Laboratory data

| compound | diffusion coefficient [cm²/s], experimental |
|---|---|
| Pd (for H, 545 K) | 2e-05 |
| AgBr (0-0.1 mol% Pb, for Pb, 472 K) | 1e-09 |
| Pd (for H, 521.65 K) | 2.43e-05 |
| SiO2 (amorphous, literature values vary by orders of magnitude with concentration and ambient, for As, 1473 K) | 4.4e-15 |
| AgI (interdiffusion, about 5 mol% concentration difference, for Li, 653 K) | 2.3e-05 |
| Cu0.848Zn0.152 (α, partial (intrinsic) coefficient from interdiffusion with markers, for Cu, 1128 K) | 7.7e-10 |
| Cr2O3 (lattice diffusion, oxygen activity 1e-13, for Cr, 1373 K) | 2.7e-18 |
| Cu2Se (for Cu, 298 K) | 2e-06 |